{"formula": "Cr0.65Ir0.35 (hexagonal close-packed)", "source": "experimental", "superconducting temperature [K]": 0.59}
{"formula": "YBa2Cu3O7", "source": "experimental", "superconducting temperature [K]": 91.4}
{"formula": "HgBa2Ca2Cu3O8 (optimal hole doping, oxygen excess (O8+x))", "source": "experimental", "superconducting temperature [K]": 133}
{"formula": "V0.54Ru0.46 (Pm-3m, B2)", "source": "experimental", "superconducting temperature [K]": 4.92}